composition, source, density [g/cm³]
"PrZn11 (I41/amd, powder, BaCd11 type, X-ray density)", measured, 7.35
"ZnS (F-43m, zinc blende, average for mineral)", measured, 4.1
"Ti (hexagonal, 1073 K)", measured, 4.4089
"CaF2 (fluorite, 293 K)", measured, 3.18